Laboratory data

As measured, SiI4 is found to have a heat of fusion of 4.7 kcal/mol. NbF5 was studied experimentally, and its heat of fusion equals 2.9 kcal/mol.